Experimental results

Measurements on SrS2O6(H2O)4 (298 K) yield a density of 2.4 g/cm³.
By experiment, one obtains for CeB6 (cubic) a density of 4.8 g/cm³.
Measurements on Hg3TeBr4 (orthorhombic, calculated from X-ray cell) yield a density of 7 g/cm³.
By experiment, one obtains for S (Fddd, α (orthorhombic), from X-ray cell) a density of 2.1 g/cm³.
By experiment, one obtains for Ir a density of 22 g/cm³.
By experiment, one obtains for TlF3 (orthorhombic) a density of 8.7 g/cm³.
Measurements on Cr3C2 (orthorhombic (D5_10)) yield a density of 6.7 g/cm³.
By experiment, one obtains for TiSi2 (orthorhombic, theoretical density) a density of 4.2 g/cm³.
Measurements on Al9Fe2Si4O23(OH) (staurolite) yield a density of 3.8 g/cm³.
Measurements on KAlSi3O8 (potassium feldspar, adjusted cell, any structural state) yield a density of 2.6 g/cm³.
Measurements on Ag0.88Ce3GeS7 (hexagonal, calculated from X-ray cell) yield a density of 4.9 g/cm³.
Measurements on K3Na(SO4)2 (glaserite) yield a density of 2.6 g/cm³.